Experiment gives LiNbO3 (for Ni) an activation energy of diffusion of 2.06 eV.
Experiment gives Kr (solid, for Kr) an activation energy of diffusion of 0.2255 eV.
Experiments find that InSb (for Zn, 641 to 723 K) has an activation energy of diffusion of 1.6 eV.
Experiments find that GaAs (for Tm, 1073 to 1273 K) has an activation energy of diffusion of 1 eV.
Experiment gives Au (fcc, for Au) an activation energy of diffusion of 1.8 eV.
Experiment gives Fe (Im-3m, bcc, for Fe) an activation energy of diffusion of 2.9141 eV.
Experiment gives ZnS (above 1303 K, for Zn) an activation energy of diffusion of 6.5 eV.
Experiments find that LiC6 (ordered phase below Tc, about 30% uncertainty, for Li, in the basal plane) has an activation energy of diffusion of 1 eV.
Experiments find that Si (interstitial oxygen, for O) has an activation energy of diffusion of 2.44 eV.
Experiment gives Ag (self-diffusion at high temperatures, for Ag) an activation energy of diffusion of 1.97 eV.
Experiments find that Si (singly negative vacancy term, scales n/ni, for P) has an activation energy of diffusion of 4 eV.
Experiment gives Si (interstitial Cr, for Cr, 1173 to 1523 K) an activation energy of diffusion of 0.99 eV.